Reported measurements

composition & method & static permittivity \\
\hline
Na0.5K0.5NbO3 (at 1-100 kHz) & experiment & 657 \\
SiO2 (α-quartz, free, constant stress, along a) & experiment & 4.507 \\